Laboratory data

GaAs (photoexcited, 1e18 carriers per cm3) by measurement -> zone-centre LO phonon 8.8 THz
InP (298 K) by measurement -> zone-centre LO phonon 10 THz
PbTe (low wavevector limit) by measurement -> zone-centre LO phonon 3.2 THz